Reported measurements

By experiment, one obtains for NaI (Fm-3m, NaCl structure, X-ray density, 298 K) a density of 3.7 g/cm³. By experiment, one obtains for Mo3Al a density of 8.6 g/cm³. Measurements on TaN (hexagonal) yield a density of 14 g/cm³. By experiment, one obtains for (ZrO2)0.92(Y2O3)0.08 a density of 5.9 g/cm³. Measurements on Ge (298 K) yield a density of 5.4 g/cm³. Measurements on RbTbSiS4 (orthorhombic, calculated from X-ray cell) yield a density of 3.7 g/cm³. Measurements on PbBiCu6O4(SeO3)4(OH)(H2O) (favreauite, tetragonal, calculated from X-ray cell, 100 K) yield a density of 4.9 g/cm³. By experiment, one obtains for Y2WO6 (P212121, ε (high-temperature form)) a density of 6.4 g/cm³. By experiment, one obtains for B (yellow) a density of 2.3 g/cm³. By experiment, one obtains for CaTiO3 (perovskite, natural mineral, specific gravity) a density of 4 g/cm³. By experiment, one obtains for Na4B10O17(H2O)7 (P-1, ezcurrite, calculated from lattice constants) a density of 2 g/cm³. Measurements on Bi (given as specific gravity, 293 K) yield a density of 9.8 g/cm³. By experiment, one obtains for Rb2Co3(H2O)2B4P6O24(OH)2 (orthorhombic, calculated from X-ray cell) a density of 2.9 g/cm³. By experiment, one obtains for ZnS (polycrystal, standard grade) a density of 4.1 g/cm³. By experiment, one obtains for Co2SiO4 (Imma, beta (modified spinel), from unit cell) a density of 5 g/cm³. By experiment, one obtains for ZrH2 (298 K) a density of 5.6 g/cm³.